{"formula": "Al1.9Cr0.1O3 (R-3c, polycrystal, α-corundum structure)", "source": "measured", "transverse speed of sound [km/s]": 6.3}